Experiment gives SiO2 (amorphous, film, grown by dry oxidation, 300 K) a density of 2.27 g/cm³. Experiments find that GeS2 (287 K) has a density of 2.94 g/cm³. Experiments find that Pd3Ag2S (P4332, coldwellite, calculated from X-ray cell) has a density of 9.9 g/cm³. Experiment gives Ca5(AsO4)3F (svabite) a density of 3.695 g/cm³.